Values from experiment

formula & method & superconducting temperature [K] \\
\hline
Na0.3CoO2(H2O)1.3 (approximate composition and Tc) & experiment & 4.5 \\
ScOsB2 (LuRuB2 type, oP16) & experiment & 1.3 \\
Zr0.5Nb0.5 (bcc) & experiment & 9.3 \\
Bi2Sr2Y1.64Ce0.36Cu2O10 (P4/nmm) & experiment & 20 \\
(Y0.7Th0.3)2C3.1 (Pu2C3 type, cubic) & experiment & 17 \\
Eu0.85La0.15FeAs2 (P21/m, 112-type, P21/m) & experiment & 11 \\
YBa2Cu3O7 (ceramic, onset, oxygen content 7-δ) & experiment & 93 \\
La1.8Sr0.2CuO4 & experiment & 28 \\
TaC0.848 (Fm-3m, NaCl type) & experiment & 2 \\
YBa2Cu3O6.9 (orthorhombic distorted perovskite, zero resistance, single-phase sample) & experiment & 91 \\
YBa2Cu3O7 (Y-123, highest reported, optimized doping, nominal oxygen content) & experiment & 92 \\
Tl2Ca2Ba2Cu3O10 (film, 0.2 um thin film, highest Tc, oxygen content not determined) & experiment & 97 \\
Dy2O2Bi (I4/mmm, polycrystal, ThCr2Si2 type, excess O incorporated using CaO, impure sample; pristine not superconducting) & experiment & 2.1 \\
FeSe (11 type) & experiment & 8 \\
CoSi2 & experiment & 1.2 \\
SmFeAsO0.85F0.15 (P4/nmm, polycrystal, ZrCuSiAs type, midpoint, nominal composition, annealed at 1200 C) & experiment & 41 \\
V3Ga (Pm-3n, A15, highest reported, composition may deviate from 3:1) & experiment & 17 \\
Bi2Sr2CaCu2O8 (approximate, near-optimal oxygen content) & experiment & 90 \\
Ag0.175Zn0.825 & experiment & 0.11 \\
Pr2Ba4Cu7O15 (polycrystal, zero resistivity; oxygen-deficient (delta unspecified), annealed in argon at 923 K) & experiment & 3.8 \\
Bi2Sr2CaCu2O8 (low-Tc phase (2212)) & experiment & 87 \\
Li3CsC60 (80% superconducting fraction) & experiment & 10 \\
YBa2Cu3O6.6 & experiment & 60 \\
TmMo6Se8 (R-3, Chevrel phase, rhombohedral) & experiment & 6.3 \\